- La0.18Y1.82O3 (ceramic, cubic, at 100 kHz): static permittivity (measured) 12.2
- Pb(Mg0.29Nb0.58Ti0.13)O3 (ceramic, relaxor, room-temperature value, 298 K): static permittivity (measured) 8000
- PbZr0.45Ti0.55O3 (film, epitaxial, (001) oriented, on Pt/MgO): static permittivity (measured) 400
- Bi2O3 (amorphous, ac value): static permittivity (measured) 62
- Gd2O3 (Ia-3, film, cubic, alpha-Mn2O3 type, approximate, thin epitaxial film): static permittivity (measured) 14
- Na0.99Ca0.01Al1.01Si2.99O8 (plagioclase, above 1 MHz): static permittivity (measured) 5.45
- Ta2O5 (polycrystal): static permittivity (measured) 50
- PbZr0.53Ti0.47O3 (film, perovskite, approximate, sol-gel film on platinized Si, no excess PbO, fired at 750 C): static permittivity (measured) 1200